Values from experiment

| composition | density [g/cm³], experimental |
|---|---|
| Pb2TiOF(SeO3)2Cl (monoclinic, calculated from X-ray cell) | 5.867 |
| V3Si (Pm-3n) | 5.73 |
| La3Ga5SiO14 (P321, Ca3Ga2Ge4O14 type, calculated from X-ray cell) | 5.7384 |
| NH4H2PO4 (tetragonal, 293 K) | 1.8 |
| FeSiO3 (orthopyroxene) | 3.96 |
| B3N3H6 (tetragonal, calculated from lattice parameters, 115 K) | 1.115 |
| Ni0.9002Mn0.0998 (polycrystal, 293 K) | 8.74 |
| Bi2U2O9(H2O)3 (uranospaerite) | 6.36 |
| Co3(AsO4)2(H2O)8 (erythrite, natural mineral, specific gravity) | 3 |
| LiBF4 (orthorhombic) | 1.967 |
| Na2SO3 (given as specific gravity) | 2.633 |
| CaSO4 (anhydrite, specific gravity) | 2.98 |
| Nb4AlC3 (413 MAX phase, theoretical density from lattice parameters) | 7.06 |
| Cu5(SiO3)4(OH)2 (Pbca, shattuckite) | 4.11 |
| MnFe2(PO4)2(OH)2(H2O) (kryzhanovskite) | 3.31 |
| Pu (Im-3m, ε, bcc, calculated from X-ray cell, 763 K) | 16.51 |